## Cu2MnIn
Lab-measured results
magnetic order: ferromagnetic

## SmRu2Si2
Lab-measured results
magnetic order: antiferromagnetic